Values from experiment

Task: give the experimental result for Ag2O (Pn-3m).
Answer: density 7.143 g/cm³

Q: What density has been measured for Mg2V2O7 (298 K)?
A: 3.1 g/cm³.

Q: What density has been measured for KH2AsO4?
A: 2.9 g/cm³.

Task: give the experimental result for FeCr2O4 (Fd-3m, spinel).
Answer: density 5.054 g/cm³

Q: What density has been measured for W2B (tetragonal, theoretical density)?
A: 17.09 g/cm³.

Task: give the experimental result for W (theoretical density).
Answer: density 19.3 g/cm³

Q: What density has been measured for KAg(NO3)2?
A: 3.219 g/cm³.

Q: What density has been measured for Sn (293 K)?
A: 7.32 g/cm³.

Q: What density has been measured for V (291.85 K)?
A: 6.01 g/cm³.

Q: What density has been measured for Bi0.8Tm0.2FeO3 (ceramic, rhombohedral perovskite, X-ray density, nominal composition)?
A: 8.2 g/cm³.

Task: give the experimental result for FeS (troilite).
Answer: density 4.7 g/cm³

Task: give the experimental result for MnO2 (pyrolusite, given as specific gravity).
Answer: density 5.06 g/cm³

Q: What density has been measured for NH4Br (solid)?
A: 2.46 g/cm³.

Task: give the experimental result for Hf (298 K).
Answer: density 13.31 g/cm³

Q: What density has been measured for CaCO3 (Pnma, aragonite, given as specific gravity)?
A: 2.9 g/cm³.

Q: What density has been measured for NaAlSi3O8 (albite, natural mineral, 298.8 K)?
A: 2.641 g/cm³.

Q: What density has been measured for BaSO4 (barite, gem-quality mineral, from specific gravity)?
A: 4.47 g/cm³.

Task: give the experimental result for Y2O2S (Tb-doped).
Answer: density 4.9 g/cm³

Task: give the experimental result for Ag2Ga2SiS6 (α, tetragonal, X-ray density).
Answer: density 3.9783 g/cm³

Q: What density has been measured for PbS (Fm-3m, galena, specific gravity of mineral)?
A: 7.54 g/cm³.

Q: What density has been measured for Ta6Br15?
A: 6.29 g/cm³.

Task: give the experimental result for MgCl2(H2O)6 (bischofite).
Answer: density 1.569 g/cm³

Task: give the experimental result for RbBiGeS4 (monoclinic, 153 K).
Answer: density 4.287 g/cm³

Q: What density has been measured for Ag0.928Cd0.072 (approximate)?
A: 10.3 g/cm³.

Q: What density has been measured for SrHAsO4(H2O) (288 K)?
A: 3.606 g/cm³.

Q: What density has been measured for Sm2O3?
A: 7.6 g/cm³.

Q: What density has been measured for Na2CO3(H2O)10 (monoclinic, 290 K)?
A: 1.45 g/cm³.

Q: What density has been measured for Al?
A: 2.699 g/cm³.

Q: What density has been measured for Cu2B2O4Cl2(H2O)4 (bandylite, specific gravity)?
A: 2.81 g/cm³.

Q: What density has been measured for TiP (hexagonal, theoretical density)?
A: 4.27 g/cm³.

Q: What density has been measured for Pb2Fe2Si2O9 (Pbcn, melanotekite, X-ray density, pure Fe end member)?
A: 6.3 g/cm³.

Task: give the experimental result for Fe4N (roaldite, γ').
Answer: density 7.21 g/cm³